Values from experiment

Experiment gives TlS (density-of-states) a hole mass of 0.11 m_e. Experiment gives PbSe (Fm-3m, rock-salt, L-point valence band maximum, relative to <111>, longitudinal) a hole mass of 0.068 m_e. Experiments find that InAs (along [100], 298 K) has a hole mass of 0.35 m_e. Experiments find that CuBr (heavy holes) has a hole mass of 1.5 m_e. Experiments find that PbSe (weighted average) has a hole mass of 0.34 m_e. Experiment gives Si (diamond structure, light holes) a hole mass of 0.153 m_e. Experiment gives TlCl (polaron mass, 100 ellipsoid, at 5 K or lower, transverse, 5 K) a hole mass of 0.98 m_e. Experiments find that ZnTe (F-43m, zincblende, heavy holes) has a hole mass of 0.6 m_e.